Experimental results

According to lab measurements, NaAl3(PO4)2(OH)4(H2O)2 (wardite, specific gravity of mineral) has a density of 2.81 g/cm³.
According to lab measurements, Pb5(PO4)3Cl (P63/m, pyromorphite, calculated from cell) has a density of 7.109 g/cm³.
In the laboratory, Mg6Cr2CO3(OH)16(H2O)4 (stichtite, calculated from lattice constants) shows a density of 2.11 g/cm³.
In the laboratory, Fe3Al2Si3O12 (garnet (almandine)) shows a density of 4.318 g/cm³.
According to lab measurements, CaTi0.05Sn0.95SiO5 (C2/c, malayaite, calculated from X-ray cell, 298 K) has a density of 4.485 g/cm³.
In the laboratory, Na22K(SO4)9(CO3)2Cl (hanksite) shows a density of 2.562 g/cm³.
According to lab measurements, LiMg2Zn3 (P63/mmc, MgNi2-type superstructure) has a density of 4.03 g/cm³.
According to lab measurements, Cs2SO4 (298 K) has a density of 4.2 g/cm³.